Reported measurements

Co (initial density of shock-compression samples) | experimental | density 8.82 g/cm³
Co2Ta (P63/mmc, α, MgZn2 type, X-ray density) | experimental | density 12.73 g/cm³
TiO0.97 (cubic, macroscopic density, quenched from 1000 C, vacancy-containing, 298 K) | experimental | density 4.953 g/cm³
Rb2Mn(SO4)2(H2O)6 (288 K) | experimental | density 2.49 g/cm³
HfH2 | experimental | density 11.4 g/cm³
Sn2P2O7 (amorphous, 288.6 K) | experimental | density 4.009 g/cm³
Ba(IO3)2(H2O) (C2/c) | experimental | density 4.657 g/cm³
PbCl2 (given as relative density) | experimental | density 5.8 g/cm³
Sm (298 K) | experimental | density 7.5 g/cm³
KClO4 (given as specific gravity) | experimental | density 2.52 g/cm³
Ir (rounded to integer) | experimental | density 23 g/cm³
NbN | experimental | density 8.26 g/cm³
B2O3 (amorphous, glass) | experimental | density 1.792 g/cm³
C60 (fcc fullerite, polymerized, quenched from 9.5 GPa, 650 K) | experimental | density 2.1 g/cm³
As (α, grey, 298 K) | experimental | density 5.7 g/cm³
PuB2 (hexagonal, theoretical density) | experimental | density 12.67 g/cm³
Pt (288 K) | experimental | density 21.275 g/cm³
PbMnO2(OH) (P2/c, quenselite, from X-ray cell) | experimental | density 7.07 g/cm³
Be2SiO4 (phenakite) | experimental | density 2.95 g/cm³
Yb4Sn2S9 (orthorhombic) | experimental | density 5.62 g/cm³
SiO2 (quartz, artificial, 298 K) | experimental | density 2.642 g/cm³
Al2O3 (1800 K) | experimental | density 3.823 g/cm³
Pr9K(SiO4)6O2 (P63/m, apatite type, X-ray density) | experimental | density 5.48 g/cm³
TiFeH1.04 | experimental | density 5.88 g/cm³
LiH (298 K) | experimental | density 0.7738 g/cm³
CaSO4 (anhydrite, 298 K) | experimental | density 2.978 g/cm³
LiTb(MoO4)2(H2O)2 (powder, 298 K) | experimental | density 3.99 g/cm³
(NH4)2CuCl3 (Cmmm) | experimental | density 2.07 g/cm³
La2Ge3Se9 (orthorhombic) | experimental | density 5.46 g/cm³
HoN (Fm-3m, NaCl type) | experimental | density 10.26 g/cm³
CaZn(CO3)2 (R-3, minrecordite) | experimental | density 3.44 g/cm³
Sr4OBr6 (hexagonal, X-ray density) | experimental | density 4.47 g/cm³